Experiments find that Ba2Bi3Nb2O11Br (Sillén-Aurivillius n = 2) has a band gap of 2.6 eV.
Experiments find that BN (h) has a band gap of 5.9 eV.